Reported measurements

formula, source, magnetic order
"LuNiO3 (P21/c, distorted perovskite, monoclinic P21/n)", measured, antiferromagnetic
TiFe0.7Co0.3, measured, ferromagnetic
Ta2Co4O9, measured, antiferromagnetic
"Gd5Si4 (Pnma, orthorhombic Gd5Si4 type)", measured, ferromagnetic